composition & method & thermal conductivity [W/(m K)] \\
\hline
Al2O3 (ceramic, pressureless sintered) & experiment & 21 \\
Cu (lattice part, electronic part subtracted via Wiedemann-Franz, 300 K) & experiment & 10 \\